Measured properties

formula & method & Néel temperature [K] \\
\hline
Ba2NiReO6 (P3m1, powder, six-layer hexagonal, approximate, magnetic scattering disappears) & experiment & 80 \\
Li2IrO3 (C2/m, α) & experiment & 15 \\
GdCu2Ge2 (I4/mmm) & experiment & 14 \\
IrMnGa & experiment & 60 \\
Cd2FeNbO6 (perovskite) & experiment & 48 \\
CsCoF3 (9L) & experiment & 8 \\
LuCrO3 (Pnma, orthorhombic perovskite, Pnma) & experiment & 112 \\
NiO (Fm-3m, rocksalt, bulk, approximate) & experiment & 520 \\
Ba(Fe0.75Al0.25)2O4 & experiment & 640 \\
Ca0.75Sr0.25MnO3 & experiment & 147.5 \\
ScMn6Sn6 & experiment & 384 \\
AgCrO2 (delafossite) & experiment & 24 \\
CoAl2O4 (spinel) & experiment & 4 \\
Tm & experiment & 60 \\
Tm & experiment & 57.2 \\
ErFeO3 (Er sublattice ordering) & experiment & 3.9 \\